As measured, YBaCo2O5.57 (polycrystal, layered perovskite, tetragonal, Pechini, citric acid) is found to have a unit cell of a = 3.844 Å, c = 7.44 Å.
Pd (cubic) was studied experimentally, and its unit cell equals a = 3.89 Å.
Pd2Zn (Ni2Si type) was studied experimentally, and its unit cell equals a = 7.65 Å, b = 5.35 Å, c = 4.14 Å.
As measured, Co2Al5 (P63/mmc, D8_11 type) is found to have a unit cell of a = 7.68 Å, c = 7.61 Å.
As measured, InTeI (monoclinic) is found to have a unit cell of a = 8.42 Å, b = 7.73 Å, c = 7.44 Å.
As measured, CeB6 (Pm-3m, D2_1 (CaB6 type)) is found to have a unit cell of a = 4.13 Å.
As measured, Cu2In2O5 (powder, orthorhombic indexing, axis b') is found to have a unit cell of b = 10.537 Å.
Rh2As (β, Co2P type (C23)) was studied experimentally, and its unit cell equals b = 3.917 Å.
BiPO4 (powder, monoclinic P21/m) was studied experimentally, and its unit cell equals a = 4.88 Å, b = 7.068 Å, c = 4.703 Å.
Tm3Fe5O12 (Ia-3d, garnet, 298 K) was studied experimentally, and its unit cell equals a = 12.33 Å.
H2O (ice XI, 5 K) was studied experimentally, and its unit cell equals a = 4.465 Å, b = 7.858 Å, c = 7.292 Å.
BaH2 (C29 type) was studied experimentally, and its unit cell equals a = 6.79 Å, b = 7.83 Å, c = 4.17 Å.